Values from experiment

MgSiO3 (perovskite, isotropic aggregate (VRH) from single-crystal moduli, 298 K) by measurement -> transverse speed of sound 6.69 km/s
ZnSe by measurement -> transverse speed of sound 2.46 km/s
Mo (Im-3m, polycrystal, bcc) by measurement -> transverse speed of sound 3.489 km/s
NaCl (halite, isotropic polycrystal average) by measurement -> transverse speed of sound 2.63 km/s